Measured properties

| formula | transition pressure [GPa], experimental |
|---|---|
| SmTe (Fm-3m, NaCl type, to tetragonal distorted CsCl structure, approximate, 298 K) | 11 |
| Na0.95Ba0.05Nb0.95Ti0.05O3 (Pmc21, orthorhombic ferroelectric Pmc21, to paraelectric orthorhombic Pbnm, approximate, 298 K) | 5 |
| NH4F (I, to NH4F II, 273 K) | 0.3538 |
| Hf (P63/mmc, hcp (hP2-Mg type), to hP3, AlB2 type, 298 K) | 38 |
| Zr (P6/mmm, hP3, AlB2 type, to bcc cI2-W type, 298 K) | 35 |
| Tm2O3 (C-type cubic, to B-type monoclinic) | 7 |
| Mg0.8Fe0.2O (powder, cubic ferropericlase, to rhombohedral structure, 298 K) | 35 |
| GeO2 (CaCl2 type, to alpha-PbO2 type) | 44 |
| HgBr2 (II, to III, 323 K) | 2.2555 |
| SiO2 (quartz, to coesite, friction-corrected, talc-glass-alsimag cell, 1273 K) | 3.28 |
| Sb2O3 (Fd-3m, senarmontite, second isostructural second-order transition) | 12 |
| Ce (to monoclinic C2/m, on compression) | 5 |
| Ba2NaNb5O15 (orthorhombic 2mm tungsten bronze, ferroelastic to paraelastic tetragonal 4mm, 298 K) | 2.2 |
| Al2O3 (R-3c, corundum, to Rh2O3(II)-type, laser-heated and quenched) | 103 |
| InN (to rocksalt) | 12 |
| Gd (P63/mmc, hcp, to Sm-type structure) | 1.5 |
| Ni24.25Co24.25Fe24.25Cr24.25Pd3 (Fm-3m, fcc, to hcp, onset on compression, sluggish) | 20.9 |
| Fe (approximate, structural transition, 298 K) | 14 |
| ZnTe (F-43m, zincblende, to cinnabar structure) | 9.3 |
| Tl (P63/mmc, hcp, to fcc, 298 K) | 3.7 |
| FeCO3 (siderite I, isostructural high-spin to low-spin transition, approximate, 298 K) | 42 |
| ZnO (P63mc, wurtzite, to rock-salt structure, approximate, 298 K) | 10 |
| TiZr (α, to ω, onset of sluggish transition, 300 K) | 10 |
| KHSO4 (between modifications II and III, 389.8 K) | 0.2942 |
| As (R-3m, α-As, to α-Po type (simple cubic)) | 25 |
| BaClF (P4/nmm, PbClF type, to orthorhombic, coexisting with tetragonal phase) | 10.8 |
| PbTiO3 (tetragonal perovskite, to cubic paraelectric) | 12 |
| Ge38Sb8I8 (to amorphous, pressure of completion) | 50 |
| Rb (to Rb-VI, 300 K) | 48.1 |
| TlS (TlS II (α-NaFeO2 type), to TlS III, distorted α-NaFeO2 type, on compression) | 10 |
| ZnTe (intermediate high-pressure phase, second of two transitions) | 12 |
| Nd2O3 (A-type hexagonal, to a lower-symmetry (monoclinic) phase, on compression, 298 K) | 27 |